| compound | Néel temperature [K], measured |
|---|---|
| Y3Ni13B2 (approximate; weak ferromagnetic component or cluster glass behaviour also present) | 68 |
| CsNi0.98Mg0.02F3 (CsNiF3 doped with 2% Mg, at 1 kOe, H perpendicular to c) | 2.32 |